Experimental results

Bi0.805Sb0.195 (thermal gap, from low-temperature resistance, resistance vs temperature) | measured | band gap 0.01 eV
HgGa2Se4 (defect chalcopyrite, photoelectric) | measured | band gap 1.95 eV
K2Hg3Ge2S8 (α, orthorhombic) | measured | band gap 2.64 eV
PbI2 (bulk) | measured | band gap 2.5 eV
Na4SnS4 (tetragonal, second modification) | measured | band gap 3.25 eV
ZnTe (bulk) | measured | band gap 2.26 eV
GaAs (F-43m, zincblende, low temperature, from exciton spectra) | measured | band gap 1.52 eV
ZnO (wurtzite) | measured | band gap 3.37 eV
SiC | measured | band gap 3.2 eV
CdSnSCl2 (orthorhombic) | measured | band gap 2.87 eV
KH2PO4 (298 K) | measured | band gap 7.0 eV
ZnGeP2 (I-42d, chalcopyrite, 300 K) | measured | band gap 1.99 eV